What is the gap of UPt5? It has none, as it is a metal.

UPt2Sn is a metallic conductor, and has no gap.